Experimental results

formula, source, refractive index
"Al2SiO5 (P-1, at 589 nm, kyanite, least principal value)", lab-measured, 1.71
"Hf (at 1240 nm, along c)", lab-measured, 4.45
"Rb4Ce(SO4)4(H2O)3 (at 589 nm, least principal value)", lab-measured, 1.552
"K2Ni(CN)4(H2O)3 (at 589 nm, middle principal value)", lab-measured, 1.5915
"V2O5 (film, at 600 nm, sol-gel, sol synthesized at 25 °C, annealed 320 °C, slightly non-stoichiometric)", lab-measured, 2
SrCl2 (at 589 nm), lab-measured, 1.65
"NaCa5H4(AsO4)5(H2O)4 (at 589 nm, mcnearite, single value)", lab-measured, 1.562
"KNO3 (Pnma, at 589 nm, aragonite type, vibration along b, greatest principal value)", lab-measured, 1.506
"PbSiO3 (at 589 nm, monoclinic, anisotropic crystal)", lab-measured, 1.961
"LiCaAlF6 (P-31c, Cr3+-doped laser crystal, in the basal plane)", lab-measured, 1.39
"Sc2Si2O7 (C2/m, at 589 nm, thortveitite, least principal value)", lab-measured, 1.756
"Ca48Mg16Al3(BO3)15(CO3)18(SiO4)12Cl2(OH)6(H2O)3 (at 589 nm, harkerite)", lab-measured, 1.653
"K2Fe4(AsO4)3(OH)5(H2O)6.3 (at 589 nm, pharmacosiderite, cubic)", lab-measured, 1.693
"CaMgSi2O6 (C2/c, at 656.3 nm, diopside, natural crystal from Ala, not iron-free, middle principal value)", lab-measured, 1.6744
"HgO (at 671 nm, montroydite, lithium line, least principal value)", lab-measured, 2.37
ZnS (at 12000 nm), lab-measured, 2.1704
"Zn3(AsO4)2(H2O)2 (at 589 nm, warikahnite)", lab-measured, 1.753
"Bi12GeO20 (at 633 nm, sillenite)", lab-measured, 2.54
"Be3Al2Si6O18 (at 589 nm, beryl, along c)", lab-measured, 1.59
"UO2(NO3)2(H2O)6 (at 589 nm, greatest principal value)", lab-measured, 1.572
"SiO2 (amorphous, film, LPCVD from SiH4 + O2 at 450 C, contains H)", lab-measured, 1.44
"PSBr3 (at 589 nm, 298 K)", lab-measured, 1.635
"MgF2 (polycrystal, at 9000 nm, hot-pressed)", lab-measured, 1.2269
"TlBr0.457I0.543 (at 10800 nm, 298 K)", lab-measured, 2.369
"Al2O3 (at 56689 nm, sapphire, in the basal plane)", lab-measured, 3.2113
"ZnGeP2 (at 2000 nm, wavelength approximate, along c)", lab-measured, 3.1889
"RbCr(SO4)2(H2O)12 (at 486.1 nm, alum)", lab-measured, 1.4878
"Al2O3 (film, at 1600 nm, substrate at 40 or 300 C)", lab-measured, 1.59
GaP (at 650 nm), lab-measured, 3.3
"CaTiOSiO4 (at 589 nm, titanite, natural, 0.40% Fe2O3, 0.27% Al2O3, greatest principal value)", lab-measured, 2.092
"(NH4)2Ca(HPO4)2(H2O)1 (at 589 nm, least principal value)", lab-measured, 1.522
"Mg2B6O11(H2O)15 (P21/c, at 589 nm, inderite, greatest principal value)", lab-measured, 1.505